formula	density (lab-measured) [g/cm³]
RbCuZnS2 (tetragonal, calculated from X-ray cell)	4.34
Ga2GeSnS6 (orthorhombic, calculated from X-ray cell)	3.651
TiO2 (Pbca, brookite)	4.15
CaGaN (tetragonal)	4.268
SnI2 (monoclinic)	5.28
NH4SO3F (Pnma)	1.92
BN (P63/mmc, hexagonal)	2.3
Sc2S3 (Fddd, directly measured density)	2.897
RbCl (222 K)	2.8222
S (crystalline, 293 K)	2
Se (red monoclinic)	4.5
BaBe0.75Si1.25 (P6/mmm, AlB2 type)	4.15